Experimental results

Measurements on Mg1.8Fe0.2SiO4 (olivine, 1673 K) yield a thermal conductivity of 2.18 W/(m K).

Measurements on Ru (P63/mmc, hcp, 300 K) yield a thermal conductivity of 117 W/(m K).

By experiment, one obtains for C (diamond, CVD-grown wafer, 118 K) a thermal conductivity of 5300 W/(m K).

Measurements on B4C (ceramic, rhombohedral, indicative value, 298 K) yield a thermal conductivity of 35 W/(m K).